Experiment gives HgI2 (P42/nmc, red tetragonal) a unit cell of a = 4.369 Å, c = 12.449 Å. Experiment gives InAs (F-43m, zincblende, 298 K) a unit cell of a = 6.057 Å.